compound	bond length (measured) [Å]
FeCr2S4 (Fd-3m, daubreelite, normal spinel, for Cr-S)	2.39
Y3Al5O12 (mean Y-O distance, for Y-O)	2.367
La2Sb (I4/mmm, shortest La-Sb distance, for La-Sb)	3.302
AlB2 (P6/mmm, AlB2 type (C32), for B-B)	1.737
ZnS (P63mc, wurtzite, to the three neighbours in the same layer, for Zn-S)	2.36
Mn3Mg3O4(BO3)2 (pinakiolite, Mn2+ site, octahedral, shortest bond, for Mn-O)	2
Mg2SiO4 (wadsleyite (β), mean of six, M1 site, for Mg-O)	2.069
Cs2Ru2(SO4)4(H2O)2 (metal-metal bond within Ru2 dimer, for Ru-Ru)	2.343
NbO2 (I41/a, low-temperature tetragonal (distorted rutile), Nb(2)-O(1'), for Nb-O)	2.06
Na2Ca2(CO3)3 (Amm2, for Ca-O)	2.32
Cs3Cr2Br9 (terminal halogen, for Cr-Br)	2.417
K2Pt(CN)4Br0.3(H2O)3 (spacing along Pt chain, for Pt-Pt, along c)	2.89
WO2Cl2 (for W-Cl)	2.31
Mg0.994Fe1.006SiO4 (Pnma, olivine, mean over SiO4 tetrahedron, for Si-O, 297 K)	1.636
Ag3AuTe2 (I4132, petzite, longer of two Ag-Te distances, for Ag-Te)	2.95
Hg2F2 (for Hg-F)	2.14